{"formula": "Mn (effective value at T near half the Debye temperature, calorimetric)", "source": "experimental", "Debye temperature [K]": 420}
{"formula": "C (Fd-3m, diamond, low-temperature limit, calorimetric)", "source": "experimental", "Debye temperature [K]": 2200}
{"formula": "BaO (Fm-3m, NaCl structure, from measured elastic constants, elastic)", "source": "experimental", "Debye temperature [K]": 291}
{"formula": "Ga (Debye fit where heat capacity is half the Dulong-Petit value, calorimetric)", "source": "experimental", "Debye temperature [K]": 240}
{"formula": "S (rhombic, calorimetric, 0 to 10 K)", "source": "experimental", "Debye temperature [K]": 165}
{"formula": "Cu (critically evaluated literature value, calorimetric)", "source": "experimental", "Debye temperature [K]": 344}
{"formula": "FeS2 (Pa-3, pyrite, calorimetric)", "source": "experimental", "Debye temperature [K]": 645}
{"formula": "Co (low-temperature limit, calorimetric)", "source": "experimental", "Debye temperature [K]": 445}